Laboratory data

SnSe was studied experimentally, and its melting point equals 1133 K.

Ta (Im-3m, bcc) was studied experimentally, and its melting point equals 3293 K.

As measured, YAg (Pm-3m, B2) is found to have a melting point of 1433 K.

Co2SiO4 was studied experimentally, and its melting point equals 1695 K.

CaCl2(H2O)6 (stable crystal form) was studied experimentally, and its melting point equals 302 K.

As measured, UO2 (Fm-3m, CaF2 type) is found to have a melting point of 3103 K.

As measured, CaF2 is found to have a melting point of 1683 K.

ZnCl2 was studied experimentally, and its melting point equals 581 K.

As measured, K is found to have a melting point of 335.1 K.

Na2B8O13 was studied experimentally, and its melting point equals 1085 K.

In2Te3 (cubic) was studied experimentally, and its melting point equals 940.15 K.

As measured, Mo is found to have a melting point of 2894 K.

As measured, CdSnP2 (I-42d, chalcopyrite) is found to have a melting point of 840 K.

As measured, Pb (cubic) is found to have a melting point of 600.6 K.

Sn (I41/amd, β-Sn (white)) was studied experimentally, and its melting point equals 505.08 K.

As measured, La is found to have a melting point of 1200 K.